Values from experiment

- (NH4)4NpF8: monoclinic angle β (measured) 121.14 °
- KMnF4 (monoclinic, 298 K): monoclinic angle β (measured) 90.54 °